Measured properties

[experimental] CaMgAl(PO4)2(OH)(H2O)4 (overite): unit cell = a = 14.78 Å, b = 18.78 Å, c = 7.14 Å
[experimental] P (black, orthorhombic, 295 K): unit cell = a = 3.314 Å, b = 10.478 Å, c = 4.377 Å
[experimental] RbPu2(PO4)3 (powder, NZP type (β), rhombohedral): unit cell = a = 9.03 Å, c = 25.4 Å
[experimental] MnS2 (hauerite): unit cell = a = 6.101 Å
[experimental] Ho1.162Fe4B4 (298 K): unit cell = a = 6.98 Å
[experimental] LiZnN (F-43m, MgAgAs type): unit cell = a = 4.877 Å
[experimental] Mg0.9046Co0.0954O (Fm-3m, powder, rock salt (MgO type), high-surface-area powder, outgassed at 700 C in vacuo): unit cell = a = 4.217 Å
[experimental] W2B5 (hexagonal): unit cell = a = 3 Å
[experimental] Gd2Zr2O7 (Fd-3m, pyrochlore): unit cell = a = 10.523 Å
[experimental] SrSO4 (celestite): unit cell = a = 8.38 Å, b = 5.37 Å, c = 6.85 Å
[experimental] BaSnO3 (Pm-3m, cubic perovskite): unit cell = a = 4.109 Å
[experimental] Y3Ga4CrO12 (Ia-3d, garnet): unit cell = a = 12.275 Å